Values from experiment

Experiment gives MnF3 (monoclinic, A-type) a Néel temperature of 43 K.
Experiment gives ErP (Fm-3m, rock salt) a Néel temperature of 3.1 K.
Experiment gives CeInCu2 a Néel temperature of 1.6 K.
Experiment gives CsMn0.91Ni0.09F3 a Néel temperature of 51.5 K.
Experiment gives CrAs (Pnma, MnP type, double-helical magnetic structure) a Néel temperature of 250 K.
Experiment gives TbCoO3 (orthorhombic perovskite) a Néel temperature of 3.31 K.
Experiments find that FeGe has a Néel temperature of 410 K.
Experiment gives V2O3 (approximate; first-order transition from antiferromagnetic insulator to paramagnetic metal) a Néel temperature of 160 K.
Experiment gives Fe3(PO4)2(OH)2(H2O)6 (powder, ferrostrunzite, natural mineral sample) a Néel temperature of 44 K.
Experiment gives LaCrO3 (Pnma, perovskite) a Néel temperature of 290 K.
Experiments find that Co0.65Mn0.35 has a Néel temperature of 13 K.
Experiment gives UCo2Ge2 (I4/mmm, ThCr2Si2 type, U moments) a Néel temperature of 175 K.